Measured properties

When CrO2 is measured, the saturation moment per atom is 0.67 μB. When YbNiSn (canted ferromagnetic moment) is measured, the saturation moment per atom is 0.13 μB. When Cd0.8In0.2Ni0.2Cr1.8S4 (Fd-3m, spinel) is measured, the saturation moment per atom is 0.66 μB. Researchers measured Pd2MnSb (Heusler) and found that its saturation moment per atom is 1.1 μB. When CrTiF5 (spontaneous, extrapolated to 0 K, 0 K) is measured, the saturation moment per atom is 0.25 μB. When Nd1.2Fe9.8V2.2 (I4/mmm, polycrystal, ThMn12 type, nominal composition, dominant phase, 298 K) is measured, the saturation moment per atom is 1.1 μB. When NiFeAlO4 (annealed, extrapolated to 0 K) is measured, the saturation moment per atom is 0.091 μB. When Gd3Mn2GaGe2O12 (Ia-3d, ceramic, garnet, extrapolated to zero field and 0 K, 0 K) is measured, the saturation moment per atom is 0.48 μB. Researchers measured Pd2MnGe (Fm-3m, L2_1, partially disordered) and found that its saturation moment per atom is 1 μB. When Ni0.979W0.021 (extrapolated to 0 K) is measured, the saturation moment per atom is 0.49 μB. Researchers measured Fe (Im-3m, film, bcc, 10.9 monolayers on Ag(001), Ag/Au capped, 4 K) and found that its saturation moment per atom is 2.3 μB. When EuS (Fm-3m, NaCl type, 0 K) is measured, the saturation moment per atom is 3.4 μB. When Gd2Ni17 (corrected for about 2% nickel impurity) is measured, the saturation moment per atom is 0.46 μB. When GdFe10Mn2 (I4/mmm, ThMn12 type, 293 K) is measured, the saturation moment per atom is 0.6 μB. Researchers measured Ni0.961W0.039 (extrapolated to 0 K) and found that its saturation moment per atom is 0.34 μB. Researchers measured Y3In0.5Fe4.5O12 (garnet) and found that its saturation moment per atom is 0.34 μB. When Pr2Co7B3 (P6/mmm) is measured, the saturation moment per atom is 0.65 μB. Researchers measured Cu2MnAl (Heusler, 0 K) and found that its saturation moment per atom is 1 μB. When Nd2Fe14BH4.9 (300 K) is measured, the saturation moment per atom is 1.6 μB. Researchers measured Fe2O3 (γ, spinel) and found that its saturation moment per atom is 0.46 μB. When RbFeF3 (weak spontaneous moment, 1.46 K) is measured, the saturation moment per atom is 0.1 μB. When ThCo5 (0 K) is measured, the saturation moment per atom is 0.78 μB. Researchers measured Fe0.25Co0.75 and found that its saturation moment per atom is 2.1 μB. Researchers measured Pd0.969Fe0.031 (Fm-3m, polycrystal, fcc, nominal composition, extrapolated to 0 K, 0 K) and found that its saturation moment per atom is 0.28 μB.